Values from experiment

In the laboratory, AlF3 (298 K) shows a formation enthalpy of -1490 kJ/mol.
In the laboratory, CrB (298 K) shows a formation enthalpy of -75.31 kJ/mol.